CdS (film) by measurement -> unit cell a = 4.15 Å, c = 6.75 Å
PrHg2 (P-3m1, CeCd2 type) by measurement -> unit cell a = 4.92 Å, c = 3.54 Å
La0.6Ba0.4MnO3 (R-3c, powder, rhombohedral perovskite) by measurement -> unit cell a = 5.53 Å, c = 13.53 Å
(NH4)V(P2O7) by measurement -> unit cell a = 7.51 Å, b = 10.04 Å, c = 8.24 Å
Rb2FeF5 (298 K) by measurement -> unit cell a = 7.54 Å, b = 5.79 Å, c = 11.98 Å
Mn (I-43m, α, 298 K) by measurement -> unit cell a = 8.89 Å
PbO (yellow, orthorhombic) by measurement -> unit cell a = 5.46 Å, b = 5.86 Å, c = 4.72 Å
Ca2SiO4 (P-31c, α, stabilized with Ba) by measurement -> unit cell a = 5.58 Å, c = 7.15 Å
(NH4)2CuCl4(H2O)2 (P42/mnm, tetragonal) by measurement -> unit cell a = 7.59 Å, c = 7.96 Å
Cs3Rh(NO2)6 by measurement -> unit cell a = 11.32 Å
Be13Mg (Fm-3c, D2_3) by measurement -> unit cell a = 10.19 Å
SrCO3 (strontianite) by measurement -> unit cell a = 5.11 Å, b = 8.42 Å, c = 6.03 Å
Re2Zr (P63/mmc, MgZn2 type (C14)) by measurement -> unit cell a = 5.27 Å, c = 8.63 Å
DyK(PO3)4 (type III) by measurement -> unit cell a = 7.97 Å, b = 8.47 Å, c = 7.31 Å
CrBr3 (hexagonal cell) by measurement -> unit cell a = 6.26 Å, c = 18.2 Å
YBa2Cu3O7 (orthorhombic) by measurement -> unit cell a = 3.83 Å, b = 3.88 Å, c = 11.68 Å
Ni5.45GeTe2 (tetragonal) by measurement -> unit cell a = 3.69 Å
CsH2AsO4 (at the phase transition temperature, 143 K) by measurement -> unit cell a = 7.97 Å, c = 7.83 Å
Li2Te (Fm-3m, CaF2 type) by measurement -> unit cell a = 6.47 Å
Cu3Ge (TiCu3 type, orthorhombic) by measurement -> unit cell a = 5.27 Å
Cs2Hg3Ge2S8 (triclinic) by measurement -> unit cell a = 7.81 Å, b = 9.16 Å, c = 6.61 Å
Y3C (Fe4N type) by measurement -> unit cell a = 5.1 Å
Sn24P19.3I8 (clathrate-I) by measurement -> unit cell a = 10.95 Å
PuMn2 (Fd-3m, MgCu2 type) by measurement -> unit cell a = 7.28 Å
Cs2SnCl6 (J1_1 (K2PtCl6 type)) by measurement -> unit cell a = 10.35 Å
Co2Nb (Fd-3m, C15 Cu2Mg type) by measurement -> unit cell a = 6.76 Å
Ag7.3Al7.2Si28.8O72(H2O)18 (heulandite) by measurement -> unit cell a = 17.74 Å, b = 18.1 Å, c = 7.45 Å
UCo2Ge2 (HT modification) by measurement -> unit cell a = 4.04 Å, c = 9.29 Å
PtAs2 (Pa-3, pyrite) by measurement -> unit cell a = 5.93 Å
CaPb(OH)6 (Pn-3, powder, cubic, ReO3 derivative) by measurement -> unit cell a = 8.25 Å
CsMnF4 (tetragonal) by measurement -> unit cell a = 7.94 Å, c = 6.34 Å
Sm0.255Ta0.765W0.235O3 (cubic perovskite) by measurement -> unit cell a = 3.87 Å